Reported measurements

formula, source, density [g/cm³]
Zn, lab-measured, 7.115
"VSi2 (P6222, CrSi2 type)", lab-measured, 4.71
Cs3EuI5 (hexagonal), lab-measured, 4.55
CsBH4 (cubic), lab-measured, 2.404
Sr6Ta2O11, lab-measured, 5.93
"CaPb3Al2Si10O27(H2O)3 (P-31c, wickenburgite, calculated from X-ray cell)", lab-measured, 3.88
LaCl3 (Ce-doped), lab-measured, 3.79
Ca2B6O9(OH)4(H2O)5 (meyerhofferite), lab-measured, 2.12
As (gray (metallic)), lab-measured, 5.73
"ZnSe (F-43m, sphalerite)", lab-measured, 5.264
CoB, lab-measured, 7.32
"FeO(OH) (goethite, average for mineral)", lab-measured, 4.2
"Y (hexagonal, 293 K)", lab-measured, 4.48
"BaGa2Sb2 (orthorhombic, calculated from X-ray cell)", lab-measured, 5.95
"Sm5Si3O12N (P63, apatite type)", lab-measured, 6.13
MgTe (hexagonal), lab-measured, 3.86
"K6Si2Te6 (monoclinic, directly measured)", lab-measured, 3.36
Sb, lab-measured, 6.671
Pb5Cu4Cl10(OH)8(H2O)2 (pseudoboleite), lab-measured, 4.85
"Cr4B (Fddd, orthorhombic, D1f type, calculated from lattice constants)", lab-measured, 6.24
"Sr (rounded value, 298 K)", lab-measured, 2.56
"Ca3InP3 (orthorhombic, X-ray density)", lab-measured, 3.25
NaTaO3, lab-measured, 7.127
"Na0.3Ca0.7Al1.7Si2.3O8 (plagioclase, 1753 K)", lab-measured, 2.63
"RhTe2 (Pa-3, polycrystal, pyrite)", lab-measured, 8.84
Cu (initial density of shock-wave samples), lab-measured, 8.93
"C (Fd-3m, diamond, gem, specific gravity)", lab-measured, 3.52
SO3 (298 K), lab-measured, 2.29
"AsS (P21/c, realgar, calculated from X-ray cell)", lab-measured, 3.59
"Sn2P2S6 (trigonal, experimental density)", lab-measured, 4.01
"CaSO4(H2O)2 (gypsum, alabaster, given as specific gravity)", lab-measured, 2.3
"CoTe (P63/mmc, B8)", lab-measured, 8.77